Values from experiment

| compound | Schottky barrier for electrons [eV], measured |
|---|---|
| SiC (P63mc, 4H, n-type, contact annealed 600 C 10 min in Ar, with W) | 1.09 |